Values from experiment

Task: give the experimental result for Mo (polycrystal, 78.2 K).
Answer: resistivity 0.7 μΩ cm

Task: give the experimental result for V6C5 (approximate, just below ordering transition, 1543 K).
Answer: resistivity 146 μΩ cm

Task: give the experimental result for Pt0.65Ir0.35 (293.15 K).
Answer: resistivity 36 μΩ cm

Q: What resistivity has been measured for Cu (film, large-grained sputtered film, annealed at 450 C in N2)?
A: 1.76 μΩ cm.

Q: What resistivity has been measured for Co (conductivity, between 0 and 25 C)?
A: 6.25 μΩ cm.

Task: give the experimental result for Pt0.91W0.09.
Answer: resistivity 74 μΩ cm

Task: give the experimental result for Ni (bulk, 300 K).
Answer: resistivity 6.84 μΩ cm

Task: give the experimental result for Au (300 K).
Answer: resistivity 2.27 μΩ cm

Task: give the experimental result for USn3 (approximate value, 298 K).
Answer: resistivity 55 μΩ cm

Task: give the experimental result for PdSi (film, thin film formed by beam-annealing metal on silicon).
Answer: resistivity 31 μΩ cm

Q: What resistivity has been measured for V3B2 (tetragonal)?
A: 19 μΩ cm.

Task: give the experimental result for Mo2B5 (rhombohedral/hexagonal).
Answer: resistivity 18 μΩ cm

Q: What resistivity has been measured for Nb (75 K)?
A: 2.3 μΩ cm.

Q: What resistivity has been measured for Au (293.15 K)?
A: 2.299 μΩ cm.

Q: What resistivity has been measured for Y (α, 293 K)?
A: 60.2 μΩ cm.

Q: What resistivity has been measured for Sb (rhombohedral, 298 K)?
A: 43.5 μΩ cm.